By experiment, one obtains for ZrOSO4(H2O)4 a formation enthalpy of -672.2 kcal/mol.